compound, source, unit cell
KNO2 (R-3m), lab-measured, "a = 4.99 Å, c = 10.25 Å"
CsAl(MoO4)2 (P-3m1), lab-measured, "a = 5.55 Å, c = 8.04 Å"